{"formula": "Pu (ε, bcc, 763 K)", "source": "measured", "unit cell": "a = 3.636 Å"}
{"formula": "YbB6O9(OH)3 (R3c)", "source": "measured", "unit cell": "a = 8.358 Å, c = 20.509 Å"}